Values from experiment

UN (modified Curie-Weiss fit with constant term, 100-1000 K, for U) was studied experimentally, and its effective paramagnetic moment equals 2.66 μB. Fe0.28Pt0.72 (total moment per Fe atom, includes Pt contribution, for Fe) was studied experimentally, and its effective paramagnetic moment equals 5.2 μB. TbNi12B6 (for Tb) was studied experimentally, and its effective paramagnetic moment equals 10 μB. SmFe4Sb12 (polycrystal, filled skutterudite, per formula unit, from room-temperature susceptibility, sample probably Sm-deficient, for Sm, 298 K) was studied experimentally, and its effective paramagnetic moment equals 1.6 μB. As measured, K3MnF6 (for Mn, 298 K) is found to have an effective paramagnetic moment of 4.9 μB. Ni2MnSn (Fm-3m, L2_1, per formula unit, one Mn, for Mn) was studied experimentally, and its effective paramagnetic moment equals 5.07 μB. TbCo2Ge2 (I4/mmm, powder, ThCr2Si2 type, for Tb) was studied experimentally, and its effective paramagnetic moment equals 9.27 μB. As measured, SmAu2Si2 (for Sm) is found to have an effective paramagnetic moment of 0.63 μB. As measured, Y2Mo2O7 (Fd-3m, polycrystal, pyrochlore, fit 300 to 1000 K, for Mo) is found to have an effective paramagnetic moment of 2.55 μB. As measured, Cu0.1Mg0.9Al2O4 (Fd-3m, spinel, quenched from 1173 K, for Cu) is found to have an effective paramagnetic moment of 2.29 μB. GdH3 (polycrystal, for Gd) was studied experimentally, and its effective paramagnetic moment equals 7.3 μB. As measured, Pu3S4 (I-43d, Th3P4 type, for Pu) is found to have an effective paramagnetic moment of 1.23 μB. TbRh2Si2 (Curie-Weiss fit 150-300 K, for Tb, along c) was studied experimentally, and its effective paramagnetic moment equals 10.3 μB. As measured, Dy2S3 (for Dy) is found to have an effective paramagnetic moment of 10.6 μB. As measured, K2Cr(SO4)2(H2O)2 (for Cr, 300 K) is found to have an effective paramagnetic moment of 4.77 μB. As measured, Mn0.011Au0.989 (spin-glass alloy, clusters may enhance moment, for Mn) is found to have an effective paramagnetic moment of 7.3 μB. CePt2In7 (I4/mmm, for Ce) was studied experimentally, and its effective paramagnetic moment equals 2.41 μB. As measured, Ce2Sn (for Ce) is found to have an effective paramagnetic moment of 2.57 μB. TmH2.95 (polycrystal, for Tm) was studied experimentally, and its effective paramagnetic moment equals 7.47 μB. ZnMn2O4 (spinel, for Mn) was studied experimentally, and its effective paramagnetic moment equals 4.74 μB. As measured, Tb2O1.8F0.2Bi (polycrystal, nominal 10% F on O site, for Tb) is found to have an effective paramagnetic moment of 9.58 μB. As measured, Eu2(SO4)3 (temperature-dependent effective moment at T, not Curie-Weiss fit, for Eu, 400 K) is found to have an effective paramagnetic moment of 3.75 μB. As measured, Ho0.5Pr0.5Al2 (average over both rare-earth atoms) is found to have an effective paramagnetic moment of 7.98 μB. (N2H5)2Mn(SO4)2 (powder, for Mn, 294 K) was studied experimentally, and its effective paramagnetic moment equals 5.79 μB. V2O3 (metallic state, below 400 K, Curie-Weiss fit with constant term, for V, in the basal plane) was studied experimentally, and its effective paramagnetic moment equals 2.352 μB. Tb2(SO4)3 (for Tb, 293 to 673 K) was studied experimentally, and its effective paramagnetic moment equals 9.66 μB. As measured, CrSO4 (for Cr) is found to have an effective paramagnetic moment of 4.8 μB. Nd (P63/mmc, α, double close-packed hexagonal, Curie-Weiss fit above 35 K, for Nd) was studied experimentally, and its effective paramagnetic moment equals 3.45 μB. As measured, CaCoO3 (Pm-3m, cubic perovskite, for Co) is found to have an effective paramagnetic moment of 4.1 μB. CsMnBr3 (for Mn) was studied experimentally, and its effective paramagnetic moment equals 6.4 μB. Ni0.0555Mg0.9445O (powder, rock-salt, high-surface-area powder outgassed at 800 C, temperature-independent term subtracted, for Ni, 77 to 373 K) was studied experimentally, and its effective paramagnetic moment equals 3.41 μB. CePdIn (P-62m, Fe2P type, Curie-Weiss fit above 100 K, for Ce) was studied experimentally, and its effective paramagnetic moment equals 2.56 μB.